As measured, LiNbO3 (R3c, r13, clamped, congruent composition) is found to have a Pockels coefficient of 8.6 pm/V.
Ba2NaNb5O15 (at 633 nm, orthorhombic, r33, high frequency (clamped)) was studied experimentally, and its Pockels coefficient equals 29 pm/V.
As measured, LiNbO3 (trigonal 3m, r13) is found to have a Pockels coefficient of 8.6 pm/V.
As measured, LiTaO3 (R3c, r33) is found to have a Pockels coefficient of 30 pm/V.
As measured, LiNbO3 (r33, typical value) is found to have a Pockels coefficient of 31 pm/V.
As measured, LiNbO3 (at 630 nm, r13, 298 K) is found to have a Pockels coefficient of 9.6 pm/V.
As measured, BaTiO3 (point group 4mm, r13, clamped) is found to have a Pockels coefficient of 8 pm/V.
As measured, LiNbO3 (at 633 nm, r13, clamped (high frequency)) is found to have a Pockels coefficient of 8.6 pm/V.
As measured, LiNbO3 (effective combined coefficient r_c = r33 - (no/ne)^3 r13, not a single tensor component) is found to have a Pockels coefficient of 19.9 pm/V.
As measured, LiNbO3 (at 633 nm, r42, clamped (high frequency)) is found to have a Pockels coefficient of 28 pm/V.
As measured, KH2PO4 (at 546 nm, r63, 298 K) is found to have a Pockels coefficient of 10.3 pm/V.
KH2PO4 (r63, clamped) was studied experimentally, and its Pockels coefficient equals 8.5 pm/V.
KH2PO4 (I-42d, tetragonal, r63, clamped) was studied experimentally, and its Pockels coefficient equals 9.7 pm/V.
KH2PO4 (at 633 nm, linear coefficient) was studied experimentally, and its Pockels coefficient equals 11 pm/V.
As measured, BaTiO3 (at 488 nm) is found to have a Pockels coefficient of 80 pm/V.
Ba3(B3O6)2 (at 633 nm, β, r333 (r33), unclamped, 293 K) was studied experimentally, and its Pockels coefficient equals 0.29 pm/V.
As measured, KNbO3 (at 633 nm, r33, unclamped, ferroelectric mm2 phase) is found to have a Pockels coefficient of 64 pm/V.
As measured, ZnS (r41, cubic (point group -43m)) is found to have a Pockels coefficient of 2 pm/V.
Ba0.39Sr0.61Nb2O6 (at 488 nm) was studied experimentally, and its Pockels coefficient equals 216 pm/V.
As measured, LiNbO3 (at 632.8 nm, r13, unclamped, congruent, 298 K) is found to have a Pockels coefficient of 10 pm/V.
As measured, Ca2Nb2O7 (at 630 nm, r41, clamped) is found to have a Pockels coefficient of 2.7 pm/V.
As measured, KH2AsO4 (tetragonal (-42m), r63) is found to have a Pockels coefficient of 10.9 pm/V.
As measured, K2Mg2(SO4)3 (at 546 nm, langbeinite, r41, unclamped) is found to have a Pockels coefficient of 0.4 pm/V.
NH4H2PO4 (r41, magnitude (sign given as negative)) was studied experimentally, and its Pockels coefficient equals 23.1 pm/V.